Laboratory data

## MoCl5 (298 K)
Experimental results
formation enthalpy: -126 kcal/mol

## Pb3O4 (291 K)
Experimental results
formation enthalpy: -172.4 kcal/mol

## Li2SiO3 (amorphous, glass, 298 K)
Experimental results
formation enthalpy: -376.7 kcal/mol

## SrH2 (distorted PbCl2 type)
Experimental results
formation enthalpy: -42.3 kcal/mol

## CuCl2 (298 K)
Experimental results
formation enthalpy: -52.3 kcal/mol

## CaZn5 (hexagonal, 298 K)
Experimental results
formation enthalpy: -33 kcal/mol

## PbF2 (298 K)
Experimental results
formation enthalpy: -159 kcal/mol

## XeF4 (solid, 298 K)
Experimental results
formation enthalpy: -62.5 kcal/mol

## Cr2S3 (298 K)
Experimental results
formation enthalpy: -110 kcal/mol

## Gd2(SO4)3(H2O)8 (298 K)
Experimental results
formation enthalpy: -1489.4 kcal/mol

## TiBr2 (298 K)
Experimental results
formation enthalpy: -95 kcal/mol

## Ni3Si (298 K)
Experimental results
formation enthalpy: -35.5 kcal/mol

## AlSb (ZnS type, 298 K)
Experimental results
formation enthalpy: -12 kcal/mol

## ZnS (F-43m, zinc blende, 298 K)
Experimental results
formation enthalpy: -49.2 kcal/mol

## KHS (298 K)
Experimental results
formation enthalpy: -63.2 kcal/mol

## LiBH4 (298.15 K)
Experimental results
formation enthalpy: -45.9 kcal/mol

## MnCl2
Experimental results
formation enthalpy: -112 kcal/mol

## NaNH2 (298 K)
Experimental results
formation enthalpy: -28.4 kcal/mol

## CaOCl2(H2O)1 (298 K)
Experimental results
formation enthalpy: -249.2 kcal/mol

## Th3N4 (298 K)
Experimental results
formation enthalpy: -309.6 kcal/mol

## OsP2 (298 K)
Experimental results
formation enthalpy: -31.5 kcal/mol

## CsF (298 K)
Experimental results
formation enthalpy: -135.1 kcal/mol

## Ag2CO3 (298 K)
Experimental results
formation enthalpy: -119.5 kcal/mol

## BaSO4 (precipitated, 291 K)
Experimental results
formation enthalpy: -349.4 kcal/mol